Reported measurements

Na2SO4(NH4)2SO4(H2O) (298 K) by measurement -> formation enthalpy -691.5 kcal/mol
PbO2 (298 K) by measurement -> formation enthalpy -66.3 kcal/mol
HgI2 (coccinite, red form) by measurement -> formation enthalpy -25.2 kcal/mol
Pr2O3 (298 K) by measurement -> formation enthalpy -436.3 kcal/mol
Fe0.95O (wüstite) by measurement -> formation enthalpy -63.6 kcal/mol
Ba3P2 (298 K) by measurement -> formation enthalpy -118 kcal/mol
MgO (periclase) by measurement -> formation enthalpy -143.84 kcal/mol
Ti3O5 (β, 298 K) by measurement -> formation enthalpy -585 kcal/mol
Zr5Si3 (298 K) by measurement -> formation enthalpy -146.7 kcal/mol
TlSe (298 K) by measurement -> formation enthalpy -14.57 kcal/mol
UAl4 by measurement -> formation enthalpy -31.2 kcal/mol
Be2SiO4 (phenacite, 298 K) by measurement -> formation enthalpy -512.5 kcal/mol
Pt3O4 (298 K) by measurement -> formation enthalpy -39 kcal/mol
MgWO4 (298 K) by measurement -> formation enthalpy -345.2 kcal/mol
KCl by measurement -> formation enthalpy -104.5 kcal/mol
BaCO3 (amorphous) by measurement -> formation enthalpy -282.5 kcal/mol
PH4I (298 K) by measurement -> formation enthalpy -16.7 kcal/mol
Mg(OH)2 (amorphous, amorphous precipitate, 298 K) by measurement -> formation enthalpy -220 kcal/mol
Mg(OH)2 (amorphous, precipitate, 298 K) by measurement -> formation enthalpy -220 kcal/mol
BaH2 (298 K) by measurement -> formation enthalpy -40.8 kcal/mol
Al2Si2O5(OH)4 (kaolinite, 298 K) by measurement -> formation enthalpy -984 kcal/mol
AgBr by measurement -> formation enthalpy -23 kcal/mol
ZnS (298 K) by measurement -> formation enthalpy -48.5 kcal/mol
SrI2(H2O)1 (298 K) by measurement -> formation enthalpy -212.2 kcal/mol